Measured properties

Task: give the experimental result for Cu.
Answer: thermal conductivity 376.8 W/(m K)